Experimental results

| compound | refractive index, measured |
|---|---|
| LiAlSi2O6 (C2, at 589 nm, spodumene, middle principal value) | 1.659 |
| NH3OHCr(SO4)2(H2O)12 (at 589 nm) | 1.4863 |